{"formula": "Eu2GeS4 (Sr2GeS4 type, X-ray density)", "source": "experimental", "density [g/cm³]": 4.8}
{"formula": "Pb3.45Sb2.55S6.55Cl1.45 (orthorhombic)", "source": "experimental", "density [g/cm³]": 6.016}
{"formula": "Ba3Te(Zn2Ge)Ge2O14 (trigonal, calculated from X-ray cell)", "source": "experimental", "density [g/cm³]": 5.527}
{"formula": "Rh5Be22", "source": "experimental", "density [g/cm³]": 4.781}